Measured properties

formula	bond length (experimental) [Å]
MgO (for Mg-O)	2.104
PbSO4 (Pnma, anglesite, mean of 10 distances, for Pb-O)	2.783